Values from experiment

## BaSO4 (298 K)
Measured results
formation enthalpy: -1446 kJ/mol

## BaSO4 (powder, precipitated, second crystalline form, 298 K)
Measured results
formation enthalpy: -1466.5 kJ/mol

## Tl6SeI4 (298 K)
Measured results
formation enthalpy: -609.7 kJ/mol

## CoSi2
Measured results
formation enthalpy: -102.93 kJ/mol

## NaAlSiO4 (nepheline, from the elements, adjusted for consistency with phase equilibria, 298 K)
Measured results
formation enthalpy: -2092.1 kJ/mol

## Na2Ca2Si3O9 (298 K)
Measured results
formation enthalpy: -4883.6 kJ/mol

## Cd3N2 (anti-Tl2O3 type)
Measured results
formation enthalpy: 162 kJ/mol

## Cr2N (298 K)
Measured results
formation enthalpy: -114.7 kJ/mol

## Cu2S (orthorhombic, 298 K)
Measured results
formation enthalpy: -79.5 kJ/mol

## PdO (298 K)
Measured results
formation enthalpy: -118.6 kJ/mol

## MgCl2(H2O)6 (C2/m, bischofite, 298 K)
Measured results
formation enthalpy: -2499 kJ/mol

## AgNO3 (298 K)
Measured results
formation enthalpy: -124.4 kJ/mol

## CaS (298 K)
Measured results
formation enthalpy: -473 kJ/mol

## TaN (298.15 K)
Measured results
formation enthalpy: -250.8 kJ/mol

## LiBO2(H2O)2
Measured results
formation enthalpy: -1627.5 kJ/mol

## Na2SeO4(H2O)10 (monoclinic, 298 K)
Measured results
formation enthalpy: -4056 kJ/mol

## TiAl (from fcc Al and alpha-Ti)
Measured results
formation enthalpy: -73 kJ/mol

## CaSiO3 (triclinic)
Measured results
formation enthalpy: -1635 kJ/mol

## CaTiO3 (orthorhombic perovskite, 298 K)
Measured results
formation enthalpy: -1660.6 kJ/mol

## Rb2CO3 (298 K)
Measured results
formation enthalpy: -1133 kJ/mol

## MnSO4(H2O)4 (monoclinic, 298 K)
Measured results
formation enthalpy: -2257 kJ/mol

## AlPO4 (298 K)
Measured results
formation enthalpy: -1733.8 kJ/mol

## CsNO3 (298 K)
Measured results
formation enthalpy: -494 kJ/mol

## Tl2WO4 (298 K)
Measured results
formation enthalpy: -1159 kJ/mol